Researchers measured La2CoO4 (low-temperature tetragonal, below the 135 K structural transition) and found that its unit cell is a = 5.53 Å.

Researchers measured Cs2Ca2(SO4)3 (P213, langbeinite) and found that its unit cell is a = 10.72 Å.

Researchers measured Ba6Ca6Mg(CO3)13 (R-3, benstonite) and found that its unit cell is a = 18.28 Å, c = 8.65 Å.

Researchers measured Al4C3 (δ (6H)) and found that its unit cell is a = 3.41 Å, c = 15.92 Å.